La5Ge3 is metallic, so its band gap is 0 eV.

Mn3Ge has a band gap of 0 eV. It is a metal.

LuGe2 has a band gap of 0 eV. It is a metal.

GeO2 (rutile) has a 4.68 eV band gap.